Reported measurements

In the laboratory, KAl3Si3O10(OH)2 (at 535 nm, muscovite, greatest principal value) shows a refractive index of 1.6.

In the laboratory, KHCO3 (at 589 nm, kalicinite, middle principal value) shows a refractive index of 1.5.

According to lab measurements, KCl (Fm-3m, at 486.1 nm, sylvine, 293 K) has a refractive index of 1.5.

In the laboratory, Mn2Y(AsO4)(OH)4 (at 589 nm, retzian, middle principal value) shows a refractive index of 1.8.

According to lab measurements, LiNbO3 (at 800 nm, in the basal plane) has a refractive index of 2.3.

According to lab measurements, LiTaO3 (at 4000 nm, along c) has a refractive index of 2.

In the laboratory, Ge (wavelength not stated; infrared window material) shows a refractive index of 4.

In the laboratory, CaB2Si2O8 (at 671 nm, danburite, middle principal value) shows a refractive index of 1.6.